Values from experiment

K (film, at 546.1 nm, evaporated) by measurement -> extinction coefficient 1.4
Cr (at 436 nm) by measurement -> extinction coefficient 4
TiO2 (film, at 640 nm, 280 nm thick, substrate at room temperature) by measurement -> extinction coefficient 0.001
C (amorphous, film, at 632 nm, diamond-like carbon, laser-ablated from graphite, 308 nm, 3e8 W/cm2) by measurement -> extinction coefficient 0.042
Ag (at 500 nm) by measurement -> extinction coefficient 3.1
Pt (at 800 nm) by measurement -> extinction coefficient 5
GaAs (film, at 400 nm, evaporated layer) by measurement -> extinction coefficient 2.4
Ge2Sb2Te5 (amorphous, film, at 405 nm, 298 K) by measurement -> extinction coefficient 2
BeO (ceramic, at wavelengths 0.88-5 mm) by measurement -> extinction coefficient 0.002
Cs (at 488 nm) by measurement -> extinction coefficient 0.68
Cu (at 1550 nm) by measurement -> extinction coefficient 9.8
In (at 710 nm, 298 K) by measurement -> extinction coefficient 6.2
Cu2ZnSnS4 (at 193.7 nm, 300 K) by measurement -> extinction coefficient 1.5
As2S3 (amorphous, at 250 nm) by measurement -> extinction coefficient 1.2
Si (at 619.9 nm) by measurement -> extinction coefficient 0.022
Al (film, at 492 nm, vacuum-evaporated, 1961 high-purity film) by measurement -> extinction coefficient 5.5
Sn (film, at 730 nm, white tin, 78 K) by measurement -> extinction coefficient 6.2
Bi (red light) by measurement -> extinction coefficient 3.9
ZrO2 (film, at 515 nm, reactively evaporated, oxygen not ionized, absorption only) by measurement -> extinction coefficient 0.00016
GaAs (at 413.3 nm) by measurement -> extinction coefficient 1.9
SiO2 (amorphous, at 5000 nm, fused quartz) by measurement -> extinction coefficient 0.001
InSb (at 413 nm) by measurement -> extinction coefficient 1.8
GaAs (at 436 nm) by measurement -> extinction coefficient 1.2
KBr (at 60 nm) by measurement -> extinction coefficient 0.34